Experimental results

Measurements on NiFe2O4 (spinel, bulk, approximate) yield a saturation magnetisation of 0.32 T. By experiment, one obtains for Fe (film, 2 nm layer in multilayer, reduced by thinness) a saturation magnetisation of 2.01 T. Measurements on Y1.8Eu0.2Gd0.5Tb0.5Al0.6Fe4.4O12 (Ia-3d, garnet) yield a saturation magnetisation of 0.045 T. By experiment, one obtains for Fe (saturation induction, 99.95 wt% Fe commercial ingot) a saturation magnetisation of 2.14 T. By experiment, one obtains for Co (298 K) a saturation magnetisation of 1.798 T. Measurements on Fe2O3 (γ, maghemite, 298 K) yield a saturation magnetisation of 0.478 T. By experiment, one obtains for Fe0.512Ni0.488 (polycrystal, saturation induction, sintered, 50% Ni taken as wt%) a saturation magnetisation of 1.55 T. Measurements on Cu2MnAl (Fm-3m, polycrystal, Heusler) yield a saturation magnetisation of 0.68 T.